Experiment gives Li4HgSn2Se7 (monoclinic) a unit cell of a = 18.286 Å, b = 7.197 Å, c = 10.809 Å.
Experiments find that BiMnO3 (monoclinic, pseudocubic cell, bulk) has a unit cell of a = 3.935 Å, b = 3.99 Å, c = 3.935 Å.
Experiment gives Ca(BiO)2(CO3)2 (I4/mmm, beyerite) a unit cell of a = 3.79 Å, c = 21.81 Å.
Experiment gives K2Cu(CO3)2 a unit cell of a = 11.425 Å, b = 17.658 Å, c = 6.154 Å.
Experiments find that TaBr5 (orthorhombic) has a unit cell of a = 6.125 Å.
Experiment gives NH4ReO1.5F3(H2O) (Fm-3m, cubic) a unit cell of a = 16.563 Å.
Experiments find that Th2Te3 (P63/m, hexagonal, Th7S12 type) has a unit cell of a = 12.49 Å, c = 4.354 Å.
Experiment gives SrCaB14O20(OH)6(H2O)5 (strontioginorite) a unit cell of a = 12.85 Å, b = 14.48 Å, c = 12.845 Å.
Experiments find that K1.54Mg0.77Ti7.23O16 (I4/m, hollandite, 133 K) has a unit cell of a = 10.138 Å, c = 2.969 Å.
Experiment gives N (P63/mmc, β, below -210.004 C) a unit cell of a = 4.05 Å, c = 6.604 Å.
Experiment gives LaCo2B2 (I4/mmm, 298 K) a unit cell of a = 3.619 Å.
Experiments find that Al2CO (P63mc, wurtzite, somewhat disordered structure) has a unit cell of a = 3.17 Å, c = 5.06 Å.
Experiments find that KCdCl3 (orthorhombic) has a unit cell of a = 14.56 Å, b = 8.78 Å, c = 3.99 Å.
Experiment gives MgLiAs a unit cell of a = 6.21 Å.
Experiments find that CuBr2 has a unit cell of a = 7.14 Å, b = 3.46 Å, c = 7.18 Å.
Experiments find that U3Si2 (tetragonal) has a unit cell of a = 7.33 Å, c = 3.9 Å.
Experiment gives Cu2S (chalcocite (orthorhombic)) a unit cell of a = 11.881 Å, b = 27.323 Å, c = 13.491 Å.
Experiments find that Am (α, hexagonal) has a unit cell of a = 3.468 Å, c = 11.241 Å.
Experiments find that Ga4Sr (I4/mmm, BaAl4 type) has a unit cell of a = 4.43 Å, c = 10.71 Å.
Experiments find that Na2Al2As3 (monoclinic) has a unit cell of a = 13.114 Å, b = 6.71 Å, c = 14.448 Å.
Experiment gives K4C60 (bct) a unit cell of a = 11.886 Å, c = 10.774 Å.
Experiment gives Ti3Ir (Pm-3n, A15) a unit cell of a = 5 Å.
Experiment gives Cu2HgSnTe4 (tetragonal) a unit cell of a = 6.162 Å.
Experiment gives Ca2PbSi3O9 (margarosanite type) a unit cell of a = 6.768 Å, b = 9.575 Å, c = 6.718 Å.